VAu4 (approximate, one of several experimental values) was studied experimentally, and its saturation moment per atom equals 0.2 μB.

Mg1.2Fe1.6Ti0.2O4 (Fd-3m, polycrystal, spinel, quenched from 1200 C) was studied experimentally, and its saturation moment per atom equals 0.271 μB.

As measured, UCo5.3 (rhombohedral) is found to have a saturation moment per atom of 0.381 μB.

La2NiMnO6 (film, double perovskite, on (001) SrTiO3 and LSAT, grown at 300 mTorr O2, 10 K) was studied experimentally, and its saturation moment per atom equals 0.46 μB.

As measured, NiFe2O4 (spinel) is found to have a saturation moment per atom of 0.329 μB.

As measured, Ni0.9841Rh0.0159 (from spontaneous magnetization) is found to have a saturation moment per atom of 0.633 μB.

Co2MnSi (ground state) was studied experimentally, and its saturation moment per atom equals 1.27 μB.

DyAl1.80Ni0.20 (4.2 K) was studied experimentally, and its saturation moment per atom equals 2.68 μB.

As measured, Fe2Zr (Fd-3m, polycrystal, cubic Laves, 4.2 K) is found to have a saturation moment per atom of 1.04 μB.

Co2FeAl0.3Si0.7 (film, Heusler, epitaxial film, low temperature) was studied experimentally, and its saturation moment per atom equals 1.23 μB.

As measured, (LiFe5O8)0.50(CdFe2O4)0.50 (spinel, 0 K) is found to have a saturation moment per atom of 0.671 μB.

Ni0.70Ti0.08Fe2.22O4 (Fd-3m, spinel, 10 K) was studied experimentally, and its saturation moment per atom equals 0.3173 μB.